## Gd (approximate, 298 K)
Measured results
thermal conductivity: 10 W/(m K)

## La (300 K)
Measured results
thermal conductivity: 13.5 W/(m K)

## MgSiO3 (enstatite, average of literature measurements, mostly 20-35 C, 298 K)
Measured results
thermal conductivity: 4.5 W/(m K)

## SiO2 (quartz, typical rounded value)
Measured results
thermal conductivity: 9 W/(m K)

## Ni0.76Al0.24 (500 K)
Measured results
thermal conductivity: 26.35 W/(m K)

## Cu (673 K)
Measured results
thermal conductivity: 378 W/(m K)

## Al (film, 20 nm thick polycrystalline film, size-effect reduced, along in-plane, 300 K)
Measured results
thermal conductivity: 72 W/(m K)

## C (polycrystal, graphite, corrected to zero porosity, 1073 K)
Measured results
thermal conductivity: 76.1 W/(m K)

## Nb (298 K)
Measured results
thermal conductivity: 46.1 W/(m K)

## Dy (polycrystal, 1000 K)
Measured results
thermal conductivity: 15 W/(m K)

## KH2PO4 (319 K)
Measured results
thermal conductivity: 1.34 W/(m K)

## Y3Fe5O12 (along [100], 80 K)
Measured results
thermal conductivity: 37 W/(m K)

## KY(WO4)2 (along b, 298 K)
Measured results
thermal conductivity: 2.7 W/(m K)

## Si3N4 (ceramic, hot-pressed with 1% MgO, typical value, 298 K)
Measured results
thermal conductivity: 30 W/(m K)

## Na2Mg3Al2Si8O22(OH)2 (polycrystal, glaucophane, 298 K)
Measured results
thermal conductivity: 2.17 W/(m K)

## PbTe (Fm-3m, rock salt, doped, approximate, total, 298 K)
Measured results
thermal conductivity: 2 W/(m K)

## Mg2Al4Si5O18 (ceramic, cordierite, sintered body of density 2.3 g/cm3, 0-1% water absorption, 373 K)
Measured results
thermal conductivity: 3.22 W/(m K)

## C (P63/mmc, graphite, pseudo-crystal pyrolytic graphite, in the basal plane)
Measured results
thermal conductivity: 2000 W/(m K)

## Cr (polycrystal, 300 K)
Measured results
thermal conductivity: 93 W/(m K)

## WC (298 K)
Measured results
thermal conductivity: 84 W/(m K)

## Al13Co4 (orthorhombic, total, along b, 300 K)
Measured results
thermal conductivity: 6.1 W/(m K)

## Dy (273 K)
Measured results
thermal conductivity: 11 W/(m K)

## Sb2Te3 (R-3m, tetradymite, 300 K)
Measured results
thermal conductivity: 2.4 W/(m K)

## ZrB2 (ceramic, hot pressed, 97% dense, grain size 22 um, 298 K)
Measured results
thermal conductivity: 93 W/(m K)

## CaO (ceramic, approximate, 373 K)
Measured results
thermal conductivity: 16 W/(m K)

## CeO2 (nonporous, 700 K)
Measured results
thermal conductivity: 5.9 W/(m K)

## Pt (1000 K)
Measured results
thermal conductivity: 76.9 W/(m K)

## SiC (n-type, nitrogen concentration 1e17 cm-3, along c, 80 K)
Measured results
thermal conductivity: 4100 W/(m K)

## Nb (80 K)
Measured results
thermal conductivity: 58 W/(m K)

## Ba8Ga16Si30 (1.4e+21 carriers per cm³, type I clathrate, lattice part, 298 K)
Measured results
thermal conductivity: 1 W/(m K)

## Mo (bcc, 873 K)
Measured results
thermal conductivity: 117 W/(m K)

## LiYb0.25Y0.75F4 (along c, 120 K)
Measured results
thermal conductivity: 6.96 W/(m K)